Laboratory data

| formula | activation energy of diffusion [kJ/mol], experimental |
|---|---|
| Zr (α, for Ag, along c, 1063 to 1118 K) | 173.8 |
| Ti (γ, interdiffusion at 5 at.% U, for U, 1223 to 1348 K) | 126.4 |
| Fe (for O) | 111.12 |
| Fe (Im-3m, α (bcc), for Fe) | 249.8 |
| Pr (β (bcc), for Pr) | 123.1 |
| CaMgSi2O6 (powder, diopside, 18O tracer, CO2 exchange, for O, 1423 to 1623 K) | 404.6 |
| V (below 600 K, for D) | 7.12 |
| MgO (Fm-3m, rock-salt, extrinsic, for O) | 261 |
| Co (β, for Co, 1465 to 1570 K) | 260.4 |
| Fe (α, extrapolated to zero Zn, paramagnetic region, for Zn, 1072 to 1169 K) | 262.6 |
| Cu (representative literature value, for Cu) | 193 |
| Ti (β, low-temperature term of two-exponential fit, for Nb, 1270 to 1900 K) | 146 |
| Fe (Fm-3m, γ, fcc, for Cr) | 286.8 |
| NaAlSi3O8 (albite, for K, 773 to 1073 K) | 159 |
| MoSi2 (approximate value, for Si) | 250 |
| NdFe11Ti (powder, for H) | 45 |